Reported measurements

composition	linear thermal expansion coefficient (measured) [10⁻⁶/K]
YbB12 (573 to 1273 K)	5.8